Laboratory data

Researchers measured NaHF2 (R-3m, CsCl2I type, for Na-F) and found that its bond length is 2.3 Å.
When ZrSiO4 (I41/amd, zircon, four longer bonds of ZrO8 unit, for Zr-O) is measured, the bond length is 2.27 Å.